Experimental results

[experimental] ThO2 (sample density 9110 kg/m3, 800 K): thermal conductivity = 4.7 W/(m K)